Experimental results

composition, source, Young's modulus [GPa]
"ZrO2 (ceramic, technical ceramic, density 5.5 g/cm3)", experimental, 210
Al70Pd20Mn10 (quasicrystal), experimental, 200
"SiC (ceramic, α, sintered, Carborundum, 298 K)", experimental, 401
"Al2O3 (ceramic, 99.8% pure, density 3.94 g/cm3)", experimental, 380
"TiO2 (ceramic, pore-free)", experimental, 284
"Sm0.58Y0.42S (Fm-3m, NaCl type, along [100])", experimental, 123
"Pd (bulk reference value, conventional grain size)", experimental, 120
Al (along [111]), experimental, 76
"TiB2 (fibre, along its axis)", experimental, 510
Th (813 K), experimental, 49
"Nb (Im-3m, polycrystal, bcc, recrystallized sheet, in vacuum, 1173 K)", experimental, 108
Pt, experimental, 170